For MgTiO₃, Eg = 3.7 eV.

MgYb₂S₄'s band gap is around 2.5 eV.